Reported measurements

| formula | density [g/cm³], lab-measured |
|---|---|
| TiOF2 (Pm-3m, cubic) | 3.1 |
| SrSm2S4 (cubic) | 5.4 |